Experimental results

## Fe0.813Ga0.187 (along [100], 298 K)
Lab-measured results
saturation magnetostriction: 263 10⁻⁶

## Fe3Al (along [111], 298 K)
Lab-measured results
saturation magnetostriction: 2.8 10⁻⁶

## Fe0.934V0.066 (along [111], 293 K)
Lab-measured results
saturation magnetostriction: -12 10⁻⁶

## Mn0.85Fe2.15O4 (along [100], 173 K)
Lab-measured results
saturation magnetostriction: -15 10⁻⁶

## Fe2.96Ti0.04O4 (titanomagnetite, along [100], 290 K)
Lab-measured results
saturation magnetostriction: -6 10⁻⁶

## Fe3Al (disordered bcc, quenched, disordered, along [111])
Lab-measured results
saturation magnetostriction: 15 10⁻⁶

## Fe0.512Ni0.488 (along [111])
Lab-measured results
saturation magnetostriction: 31 10⁻⁶

## Ni3Fe (Pm-3m, ordered Cu3Au type, atomically ordered, along [111], 298 K)
Lab-measured results
saturation magnetostriction: 12 10⁻⁶

## Fe3O4 (Fd-3m, polycrystal, inverse spinel, approximate, 298 K)
Lab-measured results
saturation magnetostriction: 35 10⁻⁶

## Fe (cubic, along [111])
Lab-measured results
saturation magnetostriction: -21 10⁻⁶

## Ni (polycrystal, fcc, longitudinal (parallel to field), as cast, 298 K)
Lab-measured results
saturation magnetostriction: -35 10⁻⁶

## Fe40Ni38Mo4B18 (amorphous)
Lab-measured results
saturation magnetostriction: 9 10⁻⁶

## Fe0.81Ga0.19 (polycrystal, A2, directionally grown rod, 20 mm/h, along rod axis, strong <001> texture, no prestress)
Lab-measured results
saturation magnetostriction: 169 10⁻⁶

## Dy (P63/mmc, hcp, 78 K)
Lab-measured results
saturation magnetostriction: 1400 10⁻⁶

## Tm3Fe5O12 (garnet, along [100], 298 K)
Lab-measured results
saturation magnetostriction: 1.4 10⁻⁶

## Yb3Fe5O12 (Ia-3d, garnet, along [111], 298 K)
Lab-measured results
saturation magnetostriction: -4.5 10⁻⁶

## Fe3O4 (spinel, along [111], 298 K)
Lab-measured results
saturation magnetostriction: 91 10⁻⁶

## GdFe2 (Laves, 298 K)
Lab-measured results
saturation magnetostriction: 39 10⁻⁶

## NiO (Fm-3m, NaCl type, along [111])
Lab-measured results
saturation magnetostriction: -79 10⁻⁶

## Fe0.976Ti0.024 (along [111], 293 K)
Lab-measured results
saturation magnetostriction: -13 10⁻⁶

## Tm3Fe5O12 (Ia-3d, garnet, along [100], 78 K)
Lab-measured results
saturation magnetostriction: 25 10⁻⁶

## Tb3Fe5O12 (Ia-3d, garnet, along [100], 78 K)
Lab-measured results
saturation magnetostriction: 67 10⁻⁶

## Ni98.1Co0.5Cr1.1 (polycrystal, 90 K)
Lab-measured results
saturation magnetostriction: -32 10⁻⁶

## MnFe2O4 (Fd-3m, spinel, along [111], 298 K)
Lab-measured results
saturation magnetostriction: 4.5 10⁻⁶

## Fe (cubic, along [100])
Lab-measured results
saturation magnetostriction: 21 10⁻⁶

## CoFe2O4 (Fd-3m, ceramic, spinel, isostatically pressed, after magnetic field annealing)
Lab-measured results
saturation magnetostriction: -395 10⁻⁶

## Fe (polycrystal, 300 K)
Lab-measured results
saturation magnetostriction: -10 10⁻⁶

## Fe (unalloyed, along [100], 298 K)
Lab-measured results
saturation magnetostriction: 20 10⁻⁶

## Fe (along [100])
Lab-measured results
saturation magnetostriction: 20.3 10⁻⁶

## Fe0.552Ni0.448 (polycrystal, fcc, 46 wt% Ni, 87 K)
Lab-measured results
saturation magnetostriction: 30.7 10⁻⁶

## NiFe2O4 (spinel, 298 K)
Lab-measured results
saturation magnetostriction: -25 10⁻⁶

## Ni0.96Co0.04
Lab-measured results
saturation magnetostriction: -36 10⁻⁶